Band gap
- CoAl: 0 eV
- NaAl11O17: 6.0 eV